Laboratory data

Researchers measured Ba(BO2)2 (at 589 nm, least principal value) and found that its refractive index is 1.528.
When K2CO3 (at 589 nm, monoclinic, greatest principal value) is measured, the refractive index is 1.541.